Reported measurements

As measured, MgAl2O4 (spinel, approximate) is found to have a melting point of 2135 °C.
B2O3 (approximate) was studied experimentally, and its melting point equals 460 °C.
As measured, TiAlFe2 (T1, congruent) is found to have a melting point of 1270 °C.
As measured, TlH2PO4 is found to have a melting point of 165 °C.
As measured, CoS is found to have a melting point of 1160 °C.
As measured, Nb (approximate) is found to have a melting point of 2500 °C.
MgFe2O4 (spinel) was studied experimentally, and its melting point equals 1750 °C.
Ba(ClO4)2 (hexagonal) was studied experimentally, and its melting point equals 505 °C.
As measured, Cr (Im-3m, bcc) is found to have a melting point of 1907 °C.
LiRb(NO3)2 was studied experimentally, and its melting point equals 191 °C.
As measured, Ag10Si3S11 (triclinic, incongruent) is found to have a melting point of 710 °C.
Pt0.848Ir0.152 (15 wt% Ir) was studied experimentally, and its melting point equals 1820 °C.
CsCaBr3 (congruent) was studied experimentally, and its melting point equals 821 °C.
HfTa8C9 was studied experimentally, and its melting point equals 3910 °C.
Na2S(H2O)9 was studied experimentally, and its melting point equals 47 °C.
As measured, BeF2 is found to have a melting point of 535 °C.